Values from experiment

- Bi (rhombohedral): shear modulus (experimental) 12.4 GPa
- MgO (ceramic, porosity 2%, 573 K): shear modulus (experimental) 113.76 GPa